Experimental results

[experimental] PbAu2 (Fd-3m, MgCu2 type): unit cell = a = 7.94 Å
[experimental] Ga2Li3 (R-3m, Al2Li3 type): unit cell = a = 4.367 Å, c = 13.896 Å
[experimental] Zn2(MoO4)(TeO3) (monoclinic): unit cell = a = 5.178 Å, b = 8.409 Å, c = 7.241 Å
[experimental] Tl0.409Rb0.409Fe1.563Se2 (I4/m, powder, I4/m Fe-vacancy-ordered 245 phase, majority phase in phase-separated crystals, along c, 300 K): unit cell = c = 14.335 Å
[experimental] CuSe (klockmannite, 298 K): unit cell = a = 14.206 Å, c = 17.25 Å
[experimental] RbAlP2O7 (NaFeP2O7 (I) type): unit cell = a = 7.448 Å, b = 9.616 Å, c = 8.108 Å
[experimental] K1.5Rb1.5C60: unit cell = a = 14.35 Å
[experimental] Na0.29Ca0.71Al1.71Si2.29O8 (plagioclase, triclinic, synthesized 30 C below solidus): unit cell = a = 8.174 Å, b = 12.872 Å, c = 7.094 Å
[experimental] Ga0.36Bi1.8Fe0.84SbO7 (Fd-3m, pyrochlore): unit cell = a = 10.429 Å
[experimental] DyCrB4 (298 K): unit cell = b = 11.48 Å, c = 3.451 Å
[experimental] SiO2 (α-quartz, 298 K): unit cell = a = 4.912 Å, c = 5.404 Å
[experimental] CaLa2S4: unit cell = a = 8.683 Å